Reported measurements

composition, source, band gap [eV]
"K2.4Ga2.4Ge1.6S8 (tetragonal, crystalline compound)", measured, 3.5
"AlP (F-43m, zincblende, indirect, 0 K)", measured, 2.5
"Cu2O (direct, dipole-forbidden, exciton series limit, low temperature, optical absorption)", measured, 2.2
"CuGaSe2 (film, 77 K)", measured, 1.7
Ba3Mn6Se(GeSe4)4(H2O)30 (rhombohedral), measured, 2.2
"CuInSe2 (I-42d, film, chalcopyrite, direct, wavelength modulated absorption, 300 K)", measured, 1.0
"InAs (F-43m, zincblende, direct, 77 K)", measured, 0.4
Ga2O3 (300 K), measured, 4.8
"Be0.1Zn0.9O (P63mc, film, wurtzite)", measured, 3.5
"ZnO (film, critical-point energy from lineshape fit, sputtered undoped layer in solar cell stack, electroreflectance, 298 K)", measured, 3.2
Al2O3 (film), measured, 8.6
PbTe (approximate value), measured, 0.3